Laboratory data

[measured] K2Pb(BeF4)2 (R-3m, palmierite type, for Be-F): bond length = 1.54 Å
[measured] Al(BH4)3(NH3) (monoclinic, first independent molecule, for Al-N): bond length = 1.951 Å
[measured] K2SeO4 (Pnma, phase II, orthorhombic Pnam, Se-O(1), corrected for thermal vibration, for Se-O): bond length = 1.649 Å
[measured] Sc4C3 (I-43d, anti-Th3P4 type, for Sc-C): bond length = 2.255 Å
[measured] BaTaS3 (BaNiO3 type, metal-metal distance along face-sharing chain, for Ta-Ta): bond length = 2.87 Å
[measured] Ba6Ti17O40 (C2/c, average around Ti(3) site, for Ti-O): bond length = 1.972 Å
[measured] Ca2SiB5O9(OH)5 (P21/c, howlite, shortest B-O, three-coordinated B, for B-O): bond length = 1.35 Å
[measured] InSb (for In-Sb): bond length = 2.79 Å
[measured] InN (P63mc, wurtzite, for In-N): bond length = 2.14 Å
[measured] KIrBr5NO(H2O) (Pnma, cis to NO, for Ir-Br): bond length = 2.48 Å
[measured] Tl0.96Ba2Nd0.2Ca0.8Cu2O6.86 (apical Tl-O(2), for Tl-O): bond length = 2.043 Å
[measured] CeFe4Sb12 (Im-3, filled skutterudite, for Ce-Sb): bond length = 3.39 Å